Values from experiment

compound, source, cohesive energy [kcal/mol]
"Sn (I41/amd, A5, heat of sublimation at 298 K, 298 K)", measured, 72
Ag (heat of vaporization to atoms), measured, 69
"Zn (enthalpy of formation of gaseous atoms, 298 K)", measured, 31
CaBr2, measured, 257
"Pt (fcc, heat of sublimation)", measured, 135
"Na2O (Fm-3m, antifluorite)", measured, 211
"Er (enthalpy of sublimation at 298 K, 298 K)", measured, 76
"Cu (heat of vaporization at 298 K, 298 K)", measured, 80
"Hg (solid, heat of atomization of the solid at its melting point)", measured, 15
"V (sublimation enthalpy to monatomic gas at 298 K, 298 K)", measured, 123
"Cu (Fm-3m, fcc)", measured, 81
"S (sublimation enthalpy to monatomic gas, 298.15 K)", measured, 66
"Te (enthalpy of atomization from standard state, 298 K)", measured, 48
"Fe (Im-3m, bcc, enthalpy of atomization, 298 K)", measured, 100
"Fe (heat of sublimation, 298 K)", measured, 94
"C (graphite, approximate)", measured, 170
AgI (four-coordinate structure), measured, 109
Li (sublimation energy of the metal), measured, 37
Rb (tabulated as atomization energy of the element), measured, 20
"Sm (sublimation enthalpy at 25 C, 298 K)", measured, 50
Y (heat of atomisation), measured, 101
"Mo (enthalpy of sublimation at 298.15 K, 298 K)", measured, 157
KF, measured, 176
Pt (latent heat of vaporization), measured, 125